Measured properties

In the laboratory, CeRu4As12 (filled skutterudite, optical) shows an optical gap of 0.1 eV. In the laboratory, KTaO3 (powder, perovskite, diffuse reflectance) shows an optical gap of 3.6 eV. In the laboratory, CdSn3Te4 (Fm-3m, film, rock salt, direct, approximate, optical transmission, 298 K) shows an optical gap of 0.8 eV. In the laboratory, NiO (film, direct, Al-doped, 6.5 at.% Al, annealed 400 C, transmittance Tauc plot) shows an optical gap of 3.6 eV. In the laboratory, Bi2AlNbO7 (powder, diffuse reflectance) shows an optical gap of 2.9 eV. According to lab measurements, In2O3 (direct, undoped) has an optical gap of 3.8 eV. According to lab measurements, BiOI (powder, indirect, diffuse reflectance Tauc plot) has an optical gap of 1.8 eV. In the laboratory, CuGaSnSe4 (298 K) shows an optical gap of 1.4 eV. According to lab measurements, SnS (film, orthorhombic, direct, sulphurised at 300 C, optical absorption) has an optical gap of 1.7 eV. In the laboratory, Ag8SnSe6 (β', absorption edge, 295 K) shows an optical gap of 0.8 eV. In the laboratory, CdTe (film, direct, co-sputtered film, Tauc plot) shows an optical gap of 1.5 eV. According to lab measurements, Mg3Bi2 (amorphous, film, annealed at 200 K, 40.4 at.% Bi, optical absorption) has an optical gap of 0.4 eV. According to lab measurements, Ga5Ge40Se55 (amorphous, film, as-evaporated film, 482 nm thick, transmission) has an optical gap of 2.0 eV. In the laboratory, GeH0.10 (amorphous, film, extrapolated gap, hydrogenated, sputtered at 570 K, optical absorption) shows an optical gap of 1.0 eV. In the laboratory, TiO2 (powder, anatase, UV-Vis Tauc plot) shows an optical gap of 3.1 eV. In the laboratory, ZnGeN2 (film, annealed near 800 C, reduced cation disorder, Zn-poor, PLE Tauc-like plot, 298 K) shows an optical gap of 3.3 eV. According to lab measurements, BaTiO3 (amorphous, film, direct allowed, annealed at 373 K, 200 nm thick, predominantly amorphous, transmittance Tauc plot) has an optical gap of 3.8 eV. According to lab measurements, TiO2 (amorphous, film, sputtered, vacuum annealed at 350 °C, optical absorbance) has an optical gap of 3.4 eV. In the laboratory, ZnO (P63mc, film, wurtzite, direct, undoped, sputtered at 150 C, optical absorption) shows an optical gap of 3.3 eV. According to lab measurements, Cs3Sb2I9 (film) has an optical gap of 2.0 eV. According to lab measurements, SnO2 (film, sputtered, undoped) has an optical gap of 4.1 eV. According to lab measurements, PbBi2Nb2O9 has an optical gap of 2.9 eV. In the laboratory, CdO (polycrystal, indirect, degenerate n-type, annealed at 900 C, Burstein-shifted, photocurrent spectroscopy) shows an optical gap of 1.1 eV. According to lab measurements, MoSe2 (monolayer, A exciton energy, absorbance, 300 K) has an optical gap of 1.6 eV.